Measured properties

Researchers measured KI (Fm-3m, rock salt, 295 K) and found that its volume thermal expansion coefficient is 118 10⁻⁶/K.
When SiO2 (quartz, 298 K) is measured, the volume thermal expansion coefficient is 36 10⁻⁶/K.
When SiO2 (keatite, unit-cell expansion, mean over range, 297 to 773 K) is measured, the volume thermal expansion coefficient is -1 10⁻⁶/K.
Researchers measured SiO2 (C2/c, coesite, average over a temperature range) and found that its volume thermal expansion coefficient is 8.4 10⁻⁶/K.